[measured] MgI2(H2O)6 (monoclinic): density = 2.35 g/cm³
[measured] Ca(UO2)(CO3)2(H2O)5 (zellerite, calculated from X-ray cell): density = 3.242 g/cm³
[measured] PbSO3 (scotlandite, calculated from X-ray cell): density = 6.456 g/cm³
[measured] Rb4Sn4Se10(H2O)1.5 (rhombohedral): density = 3.64 g/cm³
[measured] CrSi2 (hexagonal, theoretical density): density = 5 g/cm³
[measured] SrSO4 (Pnma, celestite, calculated from lattice constants): density = 3.971 g/cm³
[measured] Ti (polycrystal, commercially pure, 99.5% Ti, annealed): density = 4.5 g/cm³
[measured] MgI2(H2O)8 (orthorhombic, 298 K): density = 2.1 g/cm³
[measured] TiCl3 (hexagonal, 298 K): density = 2.64 g/cm³
[measured] NaNO2: density = 2.164 g/cm³
[measured] CaSO4(H2O)2 (C2/c, gypsum, 298 K): density = 2.317 g/cm³
[measured] Be2(PO4)(OH)(H2O)4 (moraesite): density = 1.805 g/cm³
[measured] GeTe (Fm-3m, NaCl type, solid at the melting point): density = 5.97 g/cm³
[measured] As (yellow, 298 K): density = 2.03 g/cm³
[measured] B (T (tetragonal)): density = 2.36 g/cm³
[measured] Cr3C2 (orthorhombic): density = 6.683 g/cm³
[measured] Ca5(PO4)3OH (hydroxyapatite): density = 3.1 g/cm³
[measured] Be (hcp, 293 K): density = 1.8 g/cm³
[measured] CdSO4(H2O) (monoclinic): density = 3.79 g/cm³
[measured] Ce2O3 (P-3m1, La2O3 type, calculated from X-ray cell): density = 6.87 g/cm³
[measured] Pd2Si (C22, hexagonal): density = 9.59 g/cm³
[measured] ZrSiO4 (zircon, normal (not metamict) type): density = 4.68 g/cm³
[measured] Ag1.65Mg0.68Al10.33O17 (β''-Al2O3): density = 4.049 g/cm³
[measured] O2 (solid): density = 1.36 g/cm³